Reported measurements

ZrO2 (ceramic, sample density 5.48 g/cm3, 1016.7 K) | measured | thermal conductivity 0.0192 W/(cm K)
Be (polycrystal, commercial grade I-70A) | measured | thermal conductivity 1.93 W/(cm K)
Ti (P63/mmc, hcp, 323 K) | measured | thermal conductivity 0.155 W/(cm K)
LiAlSi4O10 (petalite, specimen details and porosity not reported, 328.6 K) | measured | thermal conductivity 0.0266 W/(cm K)